Values from experiment

## Zn (hexagonal, 670 K)
Lab-measured results
elastic constant C12: 40.8 GPa

## Te (trigonal)
Lab-measured results
elastic constant C12: 8.6 GPa

## La3Ga5SiO14 (langasite)
Lab-measured results
elastic constant C12: 104 GPa

## CaF2 (77.4 K)
Lab-measured results
elastic constant C12: 47.33 GPa

## Al2O3 (500 K)
Lab-measured results
elastic constant C12: 164.76 GPa

## HgSe (F-43m, zinc blende, 292 K)
Lab-measured results
elastic constant C12: 46.4 GPa

## Gd (P63/mmc, hcp, 298 K)
Lab-measured results
elastic constant C12: 25 GPa

## SrF2 (adiabatic, 298 K)
Lab-measured results
elastic constant C12: 44.6 GPa

## CdS (P63mc, wurtzite, adiabatic, 300 K)
Lab-measured results
elastic constant C12: 52.08 GPa

## Si
Lab-measured results
elastic constant C12: 63 GPa

## MnO (296 K)
Lab-measured results
elastic constant C12: 109.9 GPa

## CsF (Fm-3m, rocksalt)
Lab-measured results
elastic constant C12: 15.4 GPa